BaFe2As2 (coincides with structural transition) | experimental | Néel temperature 140 K
LiFeO2 (cubic) | experimental | Néel temperature 90 K
UNi2Al3 (incommensurate order) | experimental | Néel temperature 5 K
LiCu2O2 (Pnma, upper transition TN1, to sinusoidally modulated phase) | experimental | Néel temperature 24 K